Reported measurements

- SiC (load 0.05 kgf, 663 K): Vickers hardness (experimental) 2510 kgf/mm²